Measured properties

Na3UF7 (tetragonal) | lab-measured | unit cell a = 5.448 Å, c = 10.896 Å
(NH4)2MnCl4(H2O)2 (tetragonal) | lab-measured | unit cell a = 7.514 Å, c = 8.245 Å
CuLaPbS3 (orthorhombic) | lab-measured | unit cell a = 8.091 Å, b = 4.093 Å, c = 15.996 Å
Ti0.996C0.004 (P63/mmc, α, 298 K) | lab-measured | unit cell a = 2.952 Å
TiRh3 (77.5 to 80 at% Rh, annealed 600 to 1630 C) | lab-measured | unit cell a = 3.815 Å
Ag2Sr6FeSn4S16 (cubic) | lab-measured | unit cell a = 14.277 Å
LaNiCu4 (P6/mmm, CaCu5 type) | lab-measured | unit cell a = 5.136 Å, c = 4.069 Å
PtS2 (P-3m1, CdI2 type) | lab-measured | unit cell a = 3.544 Å, c = 5.029 Å
Mg2Tb (hexagonal, hP12) | lab-measured | unit cell a = 6.051 Å, c = 9.807 Å
EuMo6S8 (R-3, rhombohedral, hexagonal axes) | lab-measured | unit cell c = 11.45 Å
Sm (rhombohedral, ABABCBCAC stacking, hexagonal axes, 298 K) | lab-measured | unit cell a = 3.629 Å, c = 26.207 Å
FeSe (P4/nmm, PbO type, tetragonal) | lab-measured | unit cell a = 3.775 Å, c = 5.512 Å
Dy6MnGe2S14 (hexagonal) | lab-measured | unit cell a = 9.82 Å
Al2LiAl2(Si3AlO10)(OH)8 (cookeite) | lab-measured | unit cell a = 5.13 Å, b = 8.89 Å, c = 14.09 Å
Fe(NH3)6(BF4)2 (J1_1 type) | lab-measured | unit cell a = 11.36 Å
KNbO3 (orthorhombic) | lab-measured | unit cell a = 5.69 Å, b = 3.969 Å, c = 5.726 Å
FeSb2 (loellingite, 298 K) | lab-measured | unit cell c = 3.195 Å
Y2Fe14B (tetragonal R2Fe14B) | lab-measured | unit cell a = 8.77 Å, c = 12.04 Å
Mg2TiO4 (Fd-3m, powder, qandilite, 298 K) | lab-measured | unit cell a = 8.442 Å
GeF4 (I-43m, cubic, 213 K) | lab-measured | unit cell a = 5.485 Å
(NH4)2SrFe(NO2)6 | lab-measured | unit cell a = 10.36 Å
LiNiO2 (R-3m, O3 layered, rhombohedral) | lab-measured | unit cell a = 2.887 Å, c = 14.227 Å
K1.6Li0.3Al10.7O17 (R-3m, film, β''-Al2O3 type, single-crystal film) | lab-measured | unit cell a = 5.6 Å, c = 34.126 Å
Cu3Se2 (P4/mmm, umangite (tetragonal), 298 K) | lab-measured | unit cell a = 6.402 Å, c = 4.276 Å